Experiment gives EuSO4 (Pnma, BaSO4 type, against Eu2O3, 151Eu 21.6 keV, for Eu, 4.2 K) an isomer shift of -14.61 mm/s.
Experiments find that I2 (129I, relative to ZnTe at 77 K, for I, 77 K) has an isomer shift of 1.019 mm/s.
Experiment gives Fe3O4 (magnetite, against alpha-Fe; tetrahedral Fe(III) site, for Fe, 140 K) an isomer shift of 0.38 mm/s.
Experiments find that Sm2Fe17N2.6 (weighted average over Fe sites, relative to room-temperature alpha-iron, for Fe, 85 K) has an isomer shift of 0.168 mm/s.